{"formula": "Ba(OH)2(H2O)8 (incongruent, melts in own crystal water)", "source": "measured", "melting point [°C]": 78}
{"formula": "Ag81.9Sb18.1 (dyscrasite, incongruent)", "source": "measured", "melting point [°C]": 558}
{"formula": "ScI3", "source": "measured", "melting point [°C]": 920}
{"formula": "PbI2", "source": "measured", "melting point [°C]": 404}